Values from experiment

[experimental] Na6(SO4)2CO3 (Pmmn, burkeite): density = 2.61 g/cm³
[experimental] Mg3B7O13Cl (Pca21, boracite, orthorhombic): density = 2.95 g/cm³
[experimental] Cu (printed as specific gravity): density = 8.9 g/cm³
[experimental] AuCN (hexagonal): density = 7.12 g/cm³
[experimental] Al (commercial purity (2S), 298 K): density = 2.694 g/cm³
[experimental] Mg0.5ZnFe(TeO3)3(H2O)4.5 (P63/m, zemannite, calculated from X-ray cell): density = 4.34 g/cm³
[experimental] Ca2Cu2Si3O10(H2O)2 (P21/m, kinoite, calculated from cell): density = 3.19 g/cm³
[experimental] Se (crystalline): density = 4.8 g/cm³
[experimental] TiO2 (riesite): density = 4.37 g/cm³
[experimental] Cu (polycrystal, wrought): density = 8.92 g/cm³
[experimental] Cd2GeO4 (Pnma, olivine): density = 6.4 g/cm³
[experimental] Ti2GaN (hexagonal, calculated from lattice parameters): density = 5.75 g/cm³